Measured properties

[experimental] CaAl2Si2O8(H2O)2 (partheite): unit cell = a = 21.59 Å, b = 8.78 Å, c = 9.31 Å
[experimental] Ho(Fe0.89Mo0.11)12 (I4/mmm, ThMn12 type): unit cell = a = 8.504 Å, c = 4.774 Å